## GdScO3 (orthorhombic)
Measured results
unit cell: a = 5.48 Å, b = 5.746 Å, c = 7.932 Å

## Tb0.2Gd0.8Al2
Measured results
unit cell: a = 7.89 Å

## Cu5(SiO3)4(OH)2 (shattuckite)
Measured results
unit cell: a = 9.876 Å, b = 19.812 Å, c = 5.381 Å

## CrSi2 (hexagonal)
Measured results
unit cell: c = 6.366 Å

## ZnS (R3m, 15R, hexagonal axes)
Measured results
unit cell: a = 3.82 Å, c = 46.8 Å

## Ca10(PO4)6(OH)1.6Cl0.4 (powder, apatite)
Measured results
unit cell: a = 9.474 Å, c = 6.867 Å

## Au2InZr (Pm-3m, powder, CsCl type, CsCl-type subcell, annealed at 500 C)
Measured results
unit cell: a = 3.365 Å

## Ag3SbS3 (R3c, pyrargyrite, 299 K)
Measured results
unit cell: a = 11.052 Å, c = 8.718 Å

## SrFe12O19 (M-type hexaferrite, 298 K)
Measured results
unit cell: a = 5.89 Å, c = 23.04 Å

## Mo2C (α-Mo2C, orthorhombic, carbon ordered)
Measured results
unit cell: a = 4.736 Å, b = 6.024 Å, c = 5.217 Å

## NpBr3 (β, PuBr3 type)
Measured results
unit cell: a = 12.68 Å, b = 4.12 Å, c = 9.17 Å

## PtGeS (orthorhombic)
Measured results
unit cell: a = 5.864 Å, b = 5.902 Å, c = 5.835 Å

## CdSnO3 (orthorhombic perovskite type)
Measured results
unit cell: b = 5.577 Å, c = 7.867 Å

## KNaSe (anti-PbCl2)
Measured results
unit cell: a = 7.884 Å, b = 4.706 Å, c = 8.704 Å

## Ca2Al2Si3O10(OH)2 (prehnite)
Measured results
unit cell: a = 4.64 Å, b = 5.5 Å, c = 18.4 Å

## GaP (300 K)
Measured results
unit cell: a = 5.447 Å

## Ti3Ag (γ, ordered f.c. tetragonal (distorted Cu3Au type), phase at about 30 at.% Ag, existence disputed)
Measured results
unit cell: a = 4.187 Å, c = 3.95 Å

## Y2Ni3B6 (298 K)
Measured results
unit cell: a = 7.75 Å, b = 8.644 Å, c = 3.486 Å

## MnAl2O4 (Fd-3m, spinel, prepared in N2-H2, inversion parameter 0.042)
Measured results
unit cell: a = 8.207 Å

## Sb2O3 (senarmontite, cubic, 299 K)
Measured results
unit cell: a = 11.152 Å

## NH4BrO3 (R3m, G0_7 type)
Measured results
unit cell: a = 6.2 Å, c = 8.09 Å

## CsZnPdF5 (CsPd2F5 type)
Measured results
unit cell: a = 6.576 Å, b = 7.483 Å, c = 10.645 Å

## MnBi4Te7 (P-3m1)
Measured results
unit cell: a = 4.345 Å, c = 23.705 Å

## ZnGa2Se4 (I-4, thiogallate)
Measured results
unit cell: a = 5.496 Å, c = 10.99 Å